TbMo6S8 (R-3, powder, Chevrel phase, rhombohedral) by measurement -> Néel temperature 1.1 K
TmNi2B2C (incommensurate spin-density wave) by measurement -> Néel temperature 1.5 K
NpIr2 (Fd-3m, cubic Laves phase (MgCu2 type)) by measurement -> Néel temperature 7.5 K
LaMnO3 (orthorhombic perovskite, A-type, approximate) by measurement -> Néel temperature 140 K
NdGa2 (P6/mmm, AlB2 type) by measurement -> Néel temperature 14 K
Er by measurement -> Néel temperature 88 K
Sr2YRu0.8Cu0.2O6 (ceramic, orthorhombic double perovskite, kink in field-cooled susceptibility) by measurement -> Néel temperature 26 K
Cs3MnCl5 by measurement -> Néel temperature 0.6 K